Experimental results

compound	work function (experimental) [eV]
Ca	2.7
W ((111) face, clean substrate before CO adsorption)	4.6
Mo (approximate)	4.24
Te (bulk crystalline, thermoelectric work function)	4.73
Ag (fcc)	4.52
W ((112) face, Richardson work function, from slope of Richardson plot)	4.65
Nb (2200 K)	4.3
GeTe (2e+20 carriers per cm³, p-type, from Al-Al2O3-GeTe junction)	4.8
Lu2O3 (effective work function, 1600 K)	3.86
C (graphite)	4.7
InSb (300 K)	4.77
Au	4.96
MgO	4.7
C60 (film, 500 nm thick film on metal, bulk Fermi level alignment, unintentionally n-type)	4.44
Bi (film, evaporated, ordered state)	4.31
W (Richardson constant 70 A/cm2K2)	4.5
Fe (polycrystal, preferred literature value)	4.65
Pt (film, deposited at 77 K, disordered, unannealed)	5.48
Ni (average of literature values)	4.96
Pt (approximate, surface-state dependent)	5.66
Sn	4.43
Ca (average of many determinations)	2.8
Th	3.4
Pt (electrode)	5.43